compound, source, Young's modulus [GPa]
"Al2O3 (ceramic, textured polycrystal, stress perpendicular to extrusion axis, some porosity, in the basal plane, 295 K)", measured, 376
"SiC (ceramic, rough typical value)", measured, 350
Pt (fcc), measured, 171
"Au (polycrystal, cold worked, 60% reduction)", measured, 79